[experimental] Cu2O (film, electrodeposited on ZnO): unit cell = a = 4.268 Å
[experimental] KCl: unit cell = a = 6.293 Å
[experimental] CsI (Pm-3m): unit cell = a = 4.566 Å
[experimental] Fe5N2 (P-31m, siderazot): unit cell = a = 2.74 Å, c = 4.39 Å
[experimental] Fe2O3 (R-3c, α): unit cell = a = 5.02 Å, c = 13.735 Å
[experimental] Ca10(AsO4)6F2 (apatite): unit cell = a = 9.63 Å, c = 6.99 Å
[experimental] Ag3Pb6Sb11S24 (ramdohrite, monoclinic, alternative axis setting): unit cell = a = 19.24 Å, b = 13.08 Å, c = 8.73 Å
[experimental] MoC (γ, hexagonal): unit cell = a = 2.9 Å
[experimental] PbEr2Se4 (CaFe2O4 type): unit cell = a = 12.45 Å, b = 14.85 Å, c = 4.12 Å
[experimental] CuZn2 (danbaite): unit cell = a = 7.762 Å
[experimental] Sr0.62Ge2.76Cr1.24O8 (hollandite, monoclinic, unique axis c): unit cell = a = 9.868 Å, b = 9.605 Å, c = 2.892 Å
[experimental] CaAl2Si4O12(H2O)4 (laumontite): unit cell = a = 14.75 Å, b = 13.1 Å, c = 7.57 Å
[experimental] CaCoF5 (CaCrF5 type): unit cell = a = 8.92 Å, b = 6.444 Å, c = 7.522 Å
[experimental] Y2Re3Si5 (P4/mnc, Sc2Fe3Si5 type): unit cell = a = 10.88 Å, c = 5.533 Å
[experimental] BaFe12O19 (P63/mmc, magnetoplumbite, along a, 298 K): unit cell = a = 5.876 Å
[experimental] Ni2PSn (Ni2PSn type): unit cell = a = 12.815 Å